{"formula": "CdS (at 10600 nm, along c, 293 K)", "source": "experimental", "refractive index": 2.225}
{"formula": "RbH2AsO4 (at 300 nm, tetragonal, in the basal plane)", "source": "experimental", "refractive index": 1.6183}
{"formula": "MgSiO3 (at 589 nm, orthorhombic perovskite, middle principal value)", "source": "experimental", "refractive index": 1.724}
{"formula": "Si (at 658 nm)", "source": "experimental", "refractive index": 3.836}
{"formula": "LiF (at 2700 nm)", "source": "experimental", "refractive index": 1.37}
{"formula": "Ca2B6O11(H2O)13 (at 589 nm, inyoite, synthetic, middle principal value)", "source": "experimental", "refractive index": 1.505}
{"formula": "KAlSi2O6 (at 589 nm, low leucite, tetragonal, in the basal plane)", "source": "experimental", "refractive index": 1.508}
{"formula": "CsFe(SO4)2(H2O)12 (at 486.1 nm, alum)", "source": "experimental", "refractive index": 1.4914}
{"formula": "MgF2 (polycrystal, approximate, hot-pressed, infrared)", "source": "experimental", "refractive index": 1.36}
{"formula": "BeH2 (at 589 nm)", "source": "experimental", "refractive index": 1.648}
{"formula": "Nb (at 472 nm, bulk sample)", "source": "experimental", "refractive index": 2.26}
{"formula": "CaCO3 (at 198 nm, along c)", "source": "experimental", "refractive index": 1.578}
{"formula": "BaAl2Si2O8 (at 589 nm, celsian, middle principal value)", "source": "experimental", "refractive index": 1.588}
{"formula": "ZnS (approximate)", "source": "experimental", "refractive index": 2.25}
{"formula": "Ca3(PO4)2 (at 589 nm, β, along c)", "source": "experimental", "refractive index": 1.62}
{"formula": "Pu(SO4)2(H2O)4 (at 589 nm, middle principal value)", "source": "experimental", "refractive index": 1.644}
{"formula": "MgSO4(H2O)7 (at 589 nm, epsomite, least principal value)", "source": "experimental", "refractive index": 1.432}
{"formula": "Y2O3 (film, infrared)", "source": "experimental", "refractive index": 1.85}
{"formula": "GaAs (at 1150 nm)", "source": "experimental", "refractive index": 3.44}
{"formula": "H2O (at 1e+07 nm, ice, 253 K)", "source": "experimental", "refractive index": 1.7838}
{"formula": "PbTiO3 (at 1152 nm, along c, 298 K)", "source": "experimental", "refractive index": 2.5623}
{"formula": "Si (at 2437.3 nm, 299 K)", "source": "experimental", "refractive index": 3.4408}
{"formula": "Al2SiO5 (at 589 nm, andalusite, pure, Fe-free end, greatest principal value)", "source": "experimental", "refractive index": 1.638}
{"formula": "HgI2 (at 589 nm, higher of two listed values)", "source": "experimental", "refractive index": 2.7}
{"formula": "CdS", "source": "experimental", "refractive index": 2.5}
{"formula": "LiAlO2 (at 589 nm, least principal value)", "source": "experimental", "refractive index": 1.6038}
{"formula": "FeAl2O4 (at 589 nm, hercynite)", "source": "experimental", "refractive index": 1.83}
{"formula": "Be3Al2Si6O18 (at 589 nm, beryl (emerald), greatest principal value)", "source": "experimental", "refractive index": 1.583}
{"formula": "BaO (at 589 nm, cubic, 298 K)", "source": "experimental", "refractive index": 1.9841}
{"formula": "Pb5Fe2(VO4)2O4 (P21/m, at 589 nm, heyite, least principal value)", "source": "experimental", "refractive index": 2.185}
{"formula": "K5Nd(MoO4)4 (R-3m, palmierite, along c)", "source": "experimental", "refractive index": 1.788}
{"formula": "CdSiO3 (at 589 nm, orthorhombic, only one index listed)", "source": "experimental", "refractive index": 1.739}